Q: What hyperfine field has been measured for Fe (Im-3m, α, nanowires in alumina pores, stated same as bulk, for Fe)?
A: 33.1 T.

Q: What hyperfine field has been measured for CeCo3.8Fe0.2B (2c site, for Co, 4.2 K)?
A: 0.3 T.

Q: What hyperfine field has been measured for Tm3Fe5O12 (garnet, octahedral a site, crystalline, for Fe)?
A: 55 T.

Q: What hyperfine field has been measured for K2FeF5 (saturated value, for Fe)?
A: 41 T.

Task: give the experimental result for Fe2O3 (γ, Fe3+, for Fe, 85 K).
Answer: hyperfine field 51.5 T

Task: give the experimental result for Gd2In (dilute 119Sn impurity in host, for Sn, 5 K).
Answer: hyperfine field 38.3 T

Q: What hyperfine field has been measured for Fe (at dilute W impurity in iron foil, for W)?
A: 70.8 T.

Task: give the experimental result for Fe (for Fe, 4 K).
Answer: hyperfine field 33.3 T

Task: give the experimental result for Gd1.85Sr0.15Cu0.99Fe0.01O4 (polycrystal, T', E site (fourfold), from relaxation lineshape, for Fe, 4.2 K).
Answer: hyperfine field 34 T

Q: What hyperfine field has been measured for ErFeO3 (Pnma, powder, orthorhombic perovskite, for Fe, 77 K)?
A: 53.5 T.

Q: What hyperfine field has been measured for Ce3Fe25Cr4 (average over Fe sites, for Fe, 4.2 K)?
A: 19.1 T.

Q: What hyperfine field has been measured for Yb5Fe2B6 (Fe2 on R 3a site, for Fe, 80 K)?
A: 10.3 T.

Task: give the experimental result for TmFe4B (6i site, 2 B neighbours, for Fe, 300 K).
Answer: hyperfine field 15.5 T

Q: What hyperfine field has been measured for Fe3O3.995 (powder, magnetite, octahedral Fe2.5+ site, slightly oxygen-deficient, for Fe, 573 K)?
A: 36.6 T.

Q: What hyperfine field has been measured for FeF3 (Fd-3m, pyrochlore, for Fe, 4.2 K)?
A: 52.3 T.

Task: give the experimental result for Fe0.34TaS2 (for Fe).
Answer: hyperfine field 17.7 T

Task: give the experimental result for Fe2O3 (γ (maghemite), typical value for larger-grained material, for Fe, 300 K).
Answer: hyperfine field 50 T

Q: What hyperfine field has been measured for Li0.36Zn0.2Ni0.08Fe2.36O4 (Fd-3m, spinel, octahedral B site, for Fe)?
A: 40.7 T.

Q: What hyperfine field has been measured for Fe3O3.996 (powder, magnetite, octahedral Fe2.5+ site, slightly oxygen-deficient, for Fe, 623 K)?
A: 33.6 T.

Task: give the experimental result for Ni (dilute implanted 89Sr impurity in Ni host, zero Knight shift assumed, for Sr, 0.01 K).
Answer: hyperfine field 6.16 T

Q: What hyperfine field has been measured for CeCo12B6 (Co in domain-wall centre, for Co, 4.2 K)?
A: 1.94 T.

Task: give the experimental result for Fe4N (film, γ', second sextet of relative intensity 1; nitrided layer on cast steel, for Fe, 298 K).
Answer: hyperfine field 21.9 T

Q: What hyperfine field has been measured for Au0.95Mn0.05 (solid solution, Au site with one Mn nearest neighbour, for Au)?
A: 34.4 T.

Task: give the experimental result for Fe82Mn2B16 (amorphous, mean of distribution, metallic glass, for Fe, 298 K).
Answer: hyperfine field 24.3 T